Experimental results

By experiment, one obtains for Bi2S3 (orthorhombic, 298 K) a standard entropy of 47.9 cal/(mol K).